Table 2. Gap of some solids
Material	Eg (eV)
BaMnSnS4	1.9
ZnS0.5Te0.5	2.36